$E_g$(Ge₃Bi₂Te₆) = 0.24 eV.

For BiCu, the energy gap is zero.

Bismuth sulfide bromide (BiSBr) exhibits an energy gap of 1.88 eV.

Take the energy gap of LiBi₄Nb₃O₁₄ to be around 3.0 eV.